Experiment gives HgBa2CaCu2O6 (Hg1212) a superconducting temperature of 128 K. Experiment gives La (Fm-3m, fcc) a superconducting temperature of 5.9 K. Experiment gives ZrHg3 (Pm-3m, L1_2) a superconducting temperature of 3.28 K. Experiment gives NpPd5Al2 a superconducting temperature of 5 K. Experiments find that YBa2Cu4O8 (ceramic, 124 phase, zero resistance) has a superconducting temperature of 72.5 K. Experiment gives Na0.35CoO2(H2O)1.3 (approximate value) a superconducting temperature of 5 K. Experiments find that KFe2As2 (film, c-axis oriented film) has a superconducting temperature of 3.7 K. Experiment gives YBa2Cu3O6.93 a superconducting temperature of 92 K. Experiment gives Sc21Zr21Nb21Rh18.5Pd18.5 (Pm-3m, CsCl type) a superconducting temperature of 9.3 K. Experiment gives Ba2CaCu2O6 (I4/mmm, maximum Tc) a superconducting temperature of 103 K. Experiments find that Nb (approximate) has a superconducting temperature of 9 K. Experiment gives Y0.5La0.5B6 (powder, contains 0.2 at% Fe impurity) a superconducting temperature of 3.3 K.